Researchers measured CaMoO4 (powellite, 298 K) and found that its elastic constant C16 is -13.5 GPa.
When CaMoO4 (tetragonal, sign depends on choice of +Z axis, 298 K) is measured, the elastic constant C16 is 13.4 GPa.
Researchers measured CaMoO4 (I41/a, powellite, 298 K) and found that its elastic constant C16 is -13.5 GPa.
When NaAlSi3O8 (low albite, x2 parallel to b, x1 perpendicular to b and c) is measured, the elastic constant C16 is -0.9 GPa.
When PbMoO4 (wulfenite, 298 K) is measured, the elastic constant C16 is -15.8 GPa.
When CaMoO4 is measured, the elastic constant C16 is 12.72 GPa.
Researchers measured SrMoO4 (tetragonal, 298 K) and found that its elastic constant C16 is -12 GPa.